Reported measurements

## C (Fd-3m, film, diamond, heavily boron-doped, (111) homoepitaxial film, resistive onset)
Lab-measured results
superconducting temperature: 11.4 K

## SmFeAsO0.9F0.1 (P4/nmm, polycrystal, LaOFeAs structure, zero resistivity; nominal composition, actual F content lower)
Lab-measured results
superconducting temperature: 52.6 K

## Bi2Sr2CaCu2O8 (approximate)
Lab-measured results
superconducting temperature: 90 K

## TlBa2Ca4Cu5O13 (Tl-1245, nominal formula, oxygen content slightly off-stoichiometric (y unspecified))
Lab-measured results
superconducting temperature: 120 K

## Pb0.31In0.69 (α1, 55 wt.% In, variable-composition sample)
Lab-measured results
superconducting temperature: 6.05 K

## HgBa2CuO4 (P4/mmm, Hg-1201, with excess oxygen delta)
Lab-measured results
superconducting temperature: 94 K

## YBa2(Cu0.98Co0.02)3O7 (film, zero resistance, nominal 2 at.% Co)
Lab-measured results
superconducting temperature: 80 K

## HoBa2Cu3O7 (ceramic, zero resistance, oxygen content given only as O(9-y))
Lab-measured results
superconducting temperature: 91 K

## HgBa2Ca2Cu3O8 (film, Hg1223, Re-doped, zero resistance, on SrTiO3)
Lab-measured results
superconducting temperature: 127.5 K

## Zn (P63/mmc, hcp)
Lab-measured results
superconducting temperature: 0.844 K

## Zr0.25Nb0.75 (approximate value, cold-drawn)
Lab-measured results
superconducting temperature: 11 K

## GeNb3 (quenched)
Lab-measured results
superconducting temperature: 17 K

## Mo6Se8 (Chevrel phase)
Lab-measured results
superconducting temperature: 6.4 K

## AsRh (B31)
Lab-measured results
superconducting temperature: 0.58 K

## HoBa2Cu4O8 (16O isotope)
Lab-measured results
superconducting temperature: 79 K

## V3Si (A-15, sample #14, residual resistivity 4.8 uohm cm)
Lab-measured results
superconducting temperature: 16.8 K

## Rh5P4 (CaFe2O4 type, oP28)
Lab-measured results
superconducting temperature: 1.22 K

## HgBa2Ca2Cu3O8 (powder, Hg1223, optimally doped)
Lab-measured results
superconducting temperature: 133 K

## Ti0.9904Fe0.0096 (mid-point of resistive transition)
Lab-measured results
superconducting temperature: 2.7 K

## EuBa2Cu3O7
Lab-measured results
superconducting temperature: 93 K

## Nb0.9848O0.0152 (1.52 at.% interstitial O, quenched from 1000 C)
Lab-measured results
superconducting temperature: 8 K

## Bi2Sr2Ca2Cu3O10 (Bi-2223, maximum value)
Lab-measured results
superconducting temperature: 108 K

## NbN (Fm-3m, film, B1)
Lab-measured results
superconducting temperature: 17.1 K

## FeSe (α, approximate)
Lab-measured results
superconducting temperature: 8 K

## K1.5Rb1.5C60
Lab-measured results
superconducting temperature: 22.2 K

## CoTi2 (E9_3)
Lab-measured results
superconducting temperature: 3.44 K

## Be
Lab-measured results
superconducting temperature: 0.022672 K

## CaFe0.95Ni0.05AsF (P4/nmm, ZrCuSiAs structure)
Lab-measured results
superconducting temperature: 15 K

## Mo (bcc)
Lab-measured results
superconducting temperature: 0.92 K

## Mo0.42Re0.58 (σ)
Lab-measured results
superconducting temperature: 6.5 K

## TbFeAsO0.9F0.1 (P4/nmm, ZrCuSiAs type, F content approximate)
Lab-measured results
superconducting temperature: 51 K

## Tc0.981Ru0.019 (hcp)
Lab-measured results
superconducting temperature: 7.5 K